## Co2ZrSn (Fm-3m, L2_1)
Experimental results
Curie-Weiss temperature: 449 K